In the laboratory, Y2O3 (ceramic, black, 99% pure, H2-treated, 0.5-4% porosity, 2023 K) shows a thermal conductivity of 5.3 W/(m K). In the laboratory, KI (lattice part, at melting point, extrapolated from high-temperature data) shows a thermal conductivity of 0.35 W/(m K). According to lab measurements, LiYF4 (along a, 101 K) has a thermal conductivity of 24.2 W/(m K). In the laboratory, VN0.75 (100 K) shows a thermal conductivity of 11.5 W/(m K). According to lab measurements, LiSrAlF6 (Cr-doped laser crystal) has a thermal conductivity of 3.09 W/(m K). In the laboratory, CeO2 (1292 K) shows a thermal conductivity of 1.7 W/(m K). In the laboratory, Ba0.3Sr0.6La0.1TiO3 (420 K) shows a thermal conductivity of 4.4 W/(m K). According to lab measurements, Kr (solid, 20 K) has a thermal conductivity of 1.2 W/(m K). According to lab measurements, BN (ceramic, hexagonal, 298 K) has a thermal conductivity of 57 W/(m K). According to lab measurements, Mo (1473 K) has a thermal conductivity of 93.5 W/(m K). In the laboratory, UO2 (ceramic) shows a thermal conductivity of 8.37 W/(m K). According to lab measurements, BaGa4Se7 (monoclinic, along a, 298 K) has a thermal conductivity of 0.74 W/(m K).